Measured properties

- CuI: electron affinity (experimental) 2.1 eV
- Rb3Sb (cubic, p-type): electron affinity (experimental) 1.2 eV
- KI: electron affinity (experimental) 1.2 eV
- In2O3: electron affinity (experimental) 4.3 eV